According to lab measurements, Cu2BaGeSe4 (powder, trigonal) has a unit cell of a = 6.504 Å, c = 16.31 Å.
According to lab measurements, Ni10P3Sn (powder, T1, Ni10P3Sn type) has a unit cell of c = 9.624 Å.
In the laboratory, Na2Ni2Cr(PO4)3 (β, alluaudite type) shows a unit cell of a = 11.729 Å, b = 12.433 Å, c = 6.431 Å.
In the laboratory, Fe2Re3 (beta-Mn type) shows a unit cell of a = 6.43 Å.
According to lab measurements, RuSb2 (loellingite, 298 K) has a unit cell of a = 5.952 Å.
In the laboratory, Pr2O3 (hexagonal) shows a unit cell of a = 3.858 Å, c = 6.012 Å.
In the laboratory, Ni3Ta (polycrystal, tetragonal, phase within multiphase Ni-Al-Ta alloy, dissolves about 2-3 at.% Al) shows a unit cell of a = 3.612 Å.
According to lab measurements, KF (cubic) has a unit cell of a = 5.351 Å.
In the laboratory, NaCa2Mg5Si7AlO22F2 (fluoredenite) shows a unit cell of a = 9.85 Å, b = 18 Å, c = 5.28 Å.
In the laboratory, Sr9.402Na0.209(PO4)6B0.996O2 (P-3, apatite) shows a unit cell of a = 9.734 Å, c = 7.279 Å.
In the laboratory, Ca2V(PO4)(HPO4)2(H2O) shows a unit cell of a = 7.531 Å, b = 15.522 Å, c = 9.149 Å.
According to lab measurements, KCa2Na2Nb5O16 has a unit cell of a = 3.863 Å, b = 3.882 Å, c = 45 Å.